| composition | refractive index, measured |
|---|---|
| KAlSi3O8 (at 670 nm, sanidine, middle principal value) | 1.522 |
| LiAlSi2O6 (at 589 nm, β-spodumene, tetragonal, in the basal plane) | 1.516 |
| SiO2 (C2/c, at 589 nm, coesite, least principal value) | 1.594 |
| Gd(BrO3)3(H2O)9 (at 589 nm, in the basal plane) | 1.605 |
| CaF2 (infrared window material) | 1.4 |
| CdTe (at 1550 nm) | 2.7384 |
| TiO2 (rutile) | 2.75 |
| CaAl2Si2O8 (at 589 nm, anorthite, greatest principal value, 298 K) | 1.589 |
| Pd2Si (at 12398 nm, hexagonal, along c) | 8.475 |
| Nb0.5Ti0.5 (at 5000 nm, annealed) | 9.68 |
| Al2SiO5 (Pnnm, at 589 nm, andalusite, middle principal value) | 1.64 |
| SiO2 (amorphous, film, at 550 nm, reactive sputtered (RAS)) | 1.479 |
| RbI (long-wavelength limit, n infinity) | 1.605 |
| FeCr2O4 (Fd-3m, at 589 nm, chromite) | 2.08 |
| K2MgF4 (at 589 nm, tetragonal, in the basal plane) | 1.379 |
| Mn3Al2(SiO4)3 (at 589 nm, spessartine garnet) | 1.8 |
| Na6(CO3)(SO4)2 (at 589 nm, burkeite, natural mineral, middle principal value) | 1.489 |
| Cr (film, at 500 nm) | 2.61 |
| NaF (Fm-3m, at 589 nm, NaCl structure, 298 K) | 1.325 |
| BaSO4 (at 589 nm, barite, middle principal value) | 1.64 |
| BeAl2O4 (at 700 nm, alexandrite, Cr-doped, along c) | 1.7361 |
| Pb3(PO4)2 (at 589 nm, least principal value) | 1.9364 |
| SiO0.47N0.49 (film, at 248 nm) | 2.2127 |
| Ca(PO3)2 (amorphous, at 546.1 nm) | 1.5469 |